- TiFeGe2 (polycrystal, ZrCrSi2 type): unit cell (measured) a = 9.848 Å, b = 8.851 Å, c = 7.827 Å
- Se (Pm-3m, α'-Se cubic): unit cell (measured) a = 2.97 Å
- (NH4)Ga(SO4)2(H2O)12 (Pa-3, α-alum): unit cell (measured) a = 12.26 Å
- V0.985Al0.015O2 (T (triclinic), 295 K): unit cell (measured) a = 9.06 Å, b = 5.772 Å, c = 4.52 Å
- Co (film, fcc, in film plane, 50 nm epitaxial on MgO(001), along [100]): unit cell (measured) a = 3.536 Å
- NbBr5 (α, orthorhombic): unit cell (measured) a = 12.888 Å, b = 18.69 Å, c = 6.149 Å
- Ag0.9698Ge0.0302 (α solid solution): unit cell (measured) a = 4.086 Å
- VC0.865 (powder, V8C7 ordered cubic): unit cell (measured) a = 8.331 Å
- Pr3Si2 (P4/mbm, U3Si2 type): unit cell (measured) a = 7.75 Å, c = 4.38 Å
- AuCu (tP4, table remark: 773 K): unit cell (measured) a = 3.966 Å, c = 3.673 Å
- MgCuSn (cubic, CaF2-related): unit cell (measured) a = 6.22 Å
- CrB (orthorhombic): unit cell (measured) b = 7.858 Å
- ZrMn2 (P63/mmc, MgZn2 type (C14)): unit cell (measured) c = 8.24 Å
- Ca0.9Li0.13Ge1.97 (P63mc, stacking variant of CaSi2 type): unit cell (measured) a = 3.98 Å, c = 10.19 Å
- HgTlAsS3 (christite): unit cell (measured) a = 6.113 Å, b = 16.188 Å, c = 6.111 Å
- K2PbFe(NO2)6 (J2_1 or related type, cubic): unit cell (measured) a = 10.33 Å